{"formula": "Co (Fm-3m, fcc (α), 297 K)", "source": "experimental", "unit cell": "a = 3.545 Å"}
{"formula": "MgAu (CsCl type)", "source": "experimental", "unit cell": "a = 3.266 Å"}
{"formula": "Mg3Al2(SiO4)3 (Ia-3d, pyrope garnet, synthetic)", "source": "experimental", "unit cell": "a = 11.459 Å"}
{"formula": "BaMg2 (P63/mmc, MgZn2 type (C14))", "source": "experimental", "unit cell": "a = 6.649 Å, c = 10.676 Å"}
{"formula": "BaBPO5 (hexagonal, cell with doubled c)", "source": "experimental", "unit cell": "a = 7.111 Å, c = 13.977 Å"}
{"formula": "YFe4P12 (Im-3, filled skutterudite)", "source": "experimental", "unit cell": "a = 7.79 Å"}
{"formula": "Tl0.30WO3 (hexagonal)", "source": "experimental", "unit cell": "a = 7.344 Å, c = 7.482 Å"}
{"formula": "Cu5FeS4 (low bornite, orthorhombic)", "source": "experimental", "unit cell": "a = 10.981 Å, b = 21.896 Å, c = 10.981 Å"}